Reported measurements

Ge (pure (intrinsic) material, 300 K) | experimental | electron mobility 3800 cm²/(V s)
KNbO3 (band mobility, Fe-doped) | experimental | electron mobility 0.5 cm²/(V s)
Al0.087Ga0.913As (film, n-type, OMVPE epitaxial layer, Hall, 77 K) | experimental | electron mobility 29000 cm²/(V s)
Si (intrinsic material, 300 K) | experimental | electron mobility 1500 cm²/(V s)
InP (low-field) | experimental | electron mobility 4750 cm²/(V s)
ZnO (film, 6.4e+20 carriers per cm³, heavily Ga-doped, on glass substrate) | experimental | electron mobility 21.69 cm²/(V s)
SiC (P63mc, film, 1e+16 carriers per cm³, 6H, n-type epitaxial layer, along c, Hall, 300 K) | experimental | electron mobility 75 cm²/(V s)
GaAs (film, 3.6e+18 carriers per cm³, n-type, S-doped, as grown, Hall, 77 K) | experimental | electron mobility 1420 cm²/(V s)
Hg0.828Cd0.172Te (7.6e+15 carriers per cm³, n-type, 77 K) | experimental | electron mobility 240000 cm²/(V s)
Se (α-monoclinic, drift) | experimental | electron mobility 2 cm²/(V s)
ZnO (film, polycrystalline film about 300 nm thick on n-type Si) | experimental | electron mobility 0.246 cm²/(V s)
SnO2 (film, 9e+18 carriers per cm³, undoped, CVD) | experimental | electron mobility 10 cm²/(V s)
Ga0.39In0.61As0.85P0.15 (film, 2.5e+15 carriers per cm³, vapour-phase epitaxy, 77 K) | experimental | electron mobility 19000 cm²/(V s)
C (Fd-3m, film, diamond, n-type, P-doped {100} CVD film, highest reported, Hall, 298 K) | experimental | electron mobility 780 cm²/(V s)
C (Fd-3m, diamond, natural type IIa, photoexcited carriers, Hall, 298 K) | experimental | electron mobility 2800 cm²/(V s)
GaN (film, 5.4e+14 carriers per cm³, n-type, unintentionally doped, Hall, 77 K) | experimental | electron mobility 6010 cm²/(V s)
Ga0.47In0.53As (film, 1.2e+16 carriers per cm³, undoped n-type epitaxial layer on InP, nearly lattice matched, Hall, 300 K) | experimental | electron mobility 8100 cm²/(V s)
Al0.38Ga0.62N (film, 1.1e+19 carriers per cm³, undoped, n-type, before hydrogen plasma treatment) | experimental | electron mobility 1 cm²/(V s)
Ga2Te3 (defect zinc blende) | experimental | electron mobility 50 cm²/(V s)
Ba7.96Ga15.9Sn30.1 (I-43m, 4.3e+19 carriers per cm³, type-VIII clathrate, n-type, Hall, 300 K) | experimental | electron mobility 27.8 cm²/(V s)
InAs (majority carrier, lightly doped, 300 K) | experimental | electron mobility 33000 cm²/(V s)
Cd0.19Hg0.81Te (film, 2e+17 carriers per cm³, n-type, MBE at 110 C, annealed in Hg, Hall, 300 K) | experimental | electron mobility 6300 cm²/(V s)
GaAs (film, 7.1e+13 carriers per cm³, n-type, N-doped epitaxial layer, NH3 added in growth) | experimental | electron mobility 6400 cm²/(V s)
CdS (highest observed, lattice-scattering-limited, Hall, 300 K) | experimental | electron mobility 315 cm²/(V s)
InSe (n-type, before Li intercalation, carriers 5e14 to 2e15 cm-3, 298 K) | experimental | electron mobility 205 cm²/(V s)
ZnO (film, best degenerate n-type polycrystalline TCO film, electron density above 1e21 cm-3) | experimental | electron mobility 20 cm²/(V s)
SiC (F-43m, 3C, 300 K) | experimental | electron mobility 980 cm²/(V s)
Ar (solid, zero field, near triple point) | experimental | electron mobility 1000 cm²/(V s)
Zn2In4Sn3O14 (film, 4.3e+20 carriers per cm³, grown by MOCVD) | experimental | electron mobility 33.2 cm²/(V s)
In2O3 (film, 1e+20 carriers per cm³, Sn-doped (ITO), post-oxidized, Hall) | experimental | electron mobility 20 cm²/(V s)
PbTe (lattice scattering range, 298 K) | experimental | electron mobility 2100 cm²/(V s)
ZnO (hydrothermal, undoped n-type, approximate, Hall, 580 K) | experimental | electron mobility 40 cm²/(V s)